Values from experiment

| composition | unit cell, measured |
|---|---|
| Ca(NH4)P3O9(H2O)3 | a = 14.76 Å, c = 9.932 Å |
| NaAlO2 (orthorhombic) | a = 5.387 Å, b = 7.033 Å, c = 5.213 Å |
| Ni0.6Zn0.4Al2O4 (Fd-3m, spinel, quenched from 1473 K) | a = 8.068 Å |
| P3N3Cl5Br | a = 14.24 Å, b = 6.28 Å, c = 13 Å |
| MnFe2O4 (Fd-3m, spinel) | a = 8.517 Å |
| AgNbO3 (tetragonal perovskite, 823 K) | a = 3.95 Å, c = 3.96 Å |
| CsAlSi2O6 (Ia-3d, pollucite) | a = 13.682 Å |
| Cs2CoF6 (cubic) | a = 8.91 Å |
| ZrSi2 (orthorhombic) | b = 14.69 Å |
| MoO2 (monoclinic, distorted rutile type) | a = 5.61 Å, b = 4.84 Å, c = 5.53 Å |
| La3S4 (300 K) | a = 8.724 Å |
| GaN (F-43m, film, zincblende, MBE film on Si(001)) | a = 4.52 Å |
| Hg4GeS6 (low-temperature monoclinic) | a = 12.34 Å |
| Mg1.89Fe0.11SiO4 (forsterite, 293 K) | a = 10.203 Å, b = 5.978 Å, c = 4.754 Å |
| FeSi2 (tP3, defect CsCl type) | a = 2.684 Å, c = 5.128 Å |
| AgI (F-43m, zincblende, 300 K) | a = 6.486 Å |